It takes 1.6 eV to lift an electron across the band gap of Cu3DyS3.

For MgEr2S4, Eg = 2.38 eV.